{"formula": "CrCl3 (ferromagnetic layers stacked antiferromagnetically, spins in layer planes)", "source": "experimental", "magnetic order": "antiferromagnetic"}
{"formula": "NdOs2 (P63/mmc, C14)", "source": "experimental", "magnetic order": "ferromagnetic"}
{"formula": "FeCo (ordered alloy)", "source": "experimental", "magnetic order": "ferromagnetic"}
{"formula": "ErMo6S8", "source": "experimental", "magnetic order": "antiferromagnetic"}
{"formula": "MnTa4S8 (2H-type intercalate)", "source": "experimental", "magnetic order": "ferromagnetic"}
{"formula": "UNiGa (zero field, below metamagnetic transition, 4.2 K)", "source": "experimental", "magnetic order": "antiferromagnetic"}
{"formula": "CeAl2 (sinusoidally modulated structure)", "source": "experimental", "magnetic order": "antiferromagnetic"}
{"formula": "ZnCr2Se4 (helical)", "source": "experimental", "magnetic order": "antiferromagnetic"}
{"formula": "FeNi (P4/mmm, CuAu type, ordered state)", "source": "experimental", "magnetic order": "ferromagnetic"}
{"formula": "CeFe1.7Ir0.3Al10", "source": "experimental", "magnetic order": "antiferromagnetic"}
{"formula": "Mn3GaC (Pm-3m, cubic perovskite type, below 165 K, ferromagnetic from 165 to 255 K)", "source": "experimental", "magnetic order": "antiferromagnetic"}
{"formula": "CePt3Si (coexists with superconductivity below 0.75 K)", "source": "experimental", "magnetic order": "antiferromagnetic"}